Experimental results

When Fe2Si4O10(OH)2 (ferripyrophyllite) is measured, the unit cell is a = 5.26 Å, b = 9.1 Å, c = 19.1 Å.
Researchers measured C8.5TlCl3.3 (stage 1 graphite intercalation compound, c-axis identity period (layer repeat)) and found that its unit cell is c = 9.77 Å.
Researchers measured EuB5O9 (I41/acd, α) and found that its unit cell is a = 8.26 Å, c = 33.66 Å.
When Rb3(AlSe2)3(GeSe2)7 (monoclinic) is measured, the unit cell is a = 7.06 Å, b = 39.42 Å, c = 7.04 Å.
Researchers measured Na11Sn2PS12 (tetragonal, 295 K) and found that its unit cell is a = 13.64 Å, c = 27.27 Å.
When Cs0.13TiO2 (I41/a, hollandite-type superstructure) is measured, the unit cell is a = 14.53 Å, c = 5.94 Å.
Researchers measured K6P6O18(Te(OH)6)2(H2O)3 (R-3c) and found that its unit cell is a = 13.08 Å, c = 34.8 Å.
When LiVO1.9F0.1 (R-3m, powder, 298 K) is measured, the unit cell is a = 2.84 Å, c = 14.82 Å.